formula & method & zone-centre LO phonon [cm⁻¹] \\
\hline
Ge (non-irradiated surface, 293 K) & experiment & 300 \\
BaF2 (Fm-3m, fluorite) & experiment & 338 \\